Researchers measured V (heat of atomization at 298 K, 298 K) and found that its cohesive energy is 123 kcal/mol.

Researchers measured Ru (heat of sublimation, 298 K) and found that its cohesive energy is 160 kcal/mol.